Values from experiment

Researchers measured SiO2 (amorphous, 293 to 473 K) and found that its linear thermal expansion coefficient is 0.585 10⁻⁶/K.
Researchers measured BaTiO3 (perovskite, 100 to 300 K) and found that its linear thermal expansion coefficient is 6 10⁻⁶/K.
When Sr(Ce0.6Zr0.4)0.85Y0.15O3 (ceramic, oxygen-deficient (O3-δ), 373 to 1173 K) is measured, the linear thermal expansion coefficient is 11.4 10⁻⁶/K.
Researchers measured SiO2 (amorphous, film, thermally grown) and found that its linear thermal expansion coefficient is 0.5 10⁻⁶/K.